For ZrNi2Ga, the energy gap is zero. LaNi is a metal, with no energy gap. YNiGe3 has an energy gap of 0 eV. It is a metal. Ni0.3333TiS2 is a metal, with no energy gap.